composition & method & activation energy of diffusion [kcal/mol] \\
\hline
Cu2S (high-temperature chalcocite, for Cu, 623 to 823 K) & experiment & 7.3 \\
AgMg (β, for Mg) & experiment & 47.5 \\
Fe0.9782Ni0.0218 (polycrystal, γ, for Ni) & experiment & 67.3 \\
Fe (polycrystal, δ, for P, 1643 to 1733 K) & experiment & 55 \\
Cu (for Zn) & experiment & 43.9 \\
BaTiO3 (for Ba) & experiment & 89 \\
Nb0.53Ti0.47 (for Nb, 1513 to 2063 K) & experiment & 64.8 \\
Fe (Im-3m, α, for C, 238 to 473 K) & experiment & 20.1 \\